Laboratory data

Experiment gives Cr0.19Fe0.81 (polycrystal, for Cr, 1073 to 1673 K) an activation energy of diffusion of 51.8 kcal/mol. Experiment gives Cu (for Ge, 923 to 1288 K) an activation energy of diffusion of 44.76 kcal/mol. Experiment gives Al (for He) an activation energy of diffusion of 36.5 kcal/mol. Experiment gives AgAl11O17 (β-alumina, for Ag, in the basal plane, 473 to 673 K) an activation energy of diffusion of 4.05 kcal/mol.